Experimental results

As measured, Mg2Ge (elastic) is found to have a Debye temperature of 492 K.
As measured, As (fit where heat capacity is half the Dulong-Petit value, calorimetric) is found to have a Debye temperature of 285 K.
Ta55Rh45 (amorphous, metallic glass) was studied experimentally, and its Debye temperature equals 247 K.
NaBr (Fm-3m, rocksalt, low-temperature limit, calorimetric) was studied experimentally, and its Debye temperature equals 225 K.
As measured, I (Debye-function fit to heat capacity data, calorimetric) is found to have a Debye temperature of 106 K.
Pb (approximate, from heat capacity fit, calorimetric) was studied experimentally, and its Debye temperature equals 88 K.
Al (X-ray Debye temperature at zero pressure, from intensities at 45 and 264 C, diffraction) was studied experimentally, and its Debye temperature equals 367 K.
As measured, FeIr(CN)6 (from Mössbauer recoilless fraction, probes Fe atoms only) is found to have a Debye temperature of 177 K.
Sr (Fm-3m, fcc, from specific heat between θ/2 and θ, calorimetric) was studied experimentally, and its Debye temperature equals 140 K.
As measured, Zr (low-temperature limit, calorimetric) is found to have a Debye temperature of 310 K.
As measured, Si (from room-temperature elastic moduli, elastic, 298 K) is found to have a Debye temperature of 649 K.
As measured, Hf (from liquid-helium-range heat capacity, calorimetric) is found to have a Debye temperature of 252 K.
Pt (fcc) was studied experimentally, and its Debye temperature equals 239 K.
Li (mostly from low-temperature calorimetry) was studied experimentally, and its Debye temperature equals 344 K.
Tb (hexagonal) was studied experimentally, and its Debye temperature equals 188 K.
FeBO3 (Hill average from single-crystal elastic constants, elastic, 298 K) was studied experimentally, and its Debye temperature equals 830 K.